Laboratory data

Measurements on GaSe (P-6m2, ε) yield an elastic constant C11 of 105 GPa.

Measurements on KCl (Fm-3m, sylvite, 298 K) yield an elastic constant C11 of 40.5 GPa.

By experiment, one obtains for LiI (cubic, 298 K) an elastic constant C11 of 28.5 GPa.

Measurements on InSb (F-43m, zincblende) yield an elastic constant C11 of 66.69 GPa.